compound & method & melting point [°C] \\
\hline
AgBr & experiment & 426 \\
KHSO4 & experiment & 212 \\
La3InS6 (incongruent) & experiment & 1110 \\
Pt0.678Rh0.322 (composition converted from wt%) & experiment & 1900 \\